formula & method & melting point [K] \\
\hline
Ni (99.95% Ni + Co, electrolytic) & experiment & 1728 \\
SF6 & experiment & 222.5 \\